Experimental results

- WCl6: melting point (experimental) 557 K